What is the gap of InPt3? It has none, as it is a metal.

The valence and conduction bands of CdIn2Se4 (α) are separated by 1.51 eV.

In3Sn is a metal, with no gap.

V3In is a metal (E_g = 0 eV).

The gap in AgInO2 amounts to approximately 1.92 eV.

In2O3 is a semiconductor whose gap is 2.8 eV.